Laboratory data

| formula | isomer shift [mm/s], experimental |
|---|---|
| FeO (relative to sodium nitroprusside, for Fe, 300 K) | 1.37 |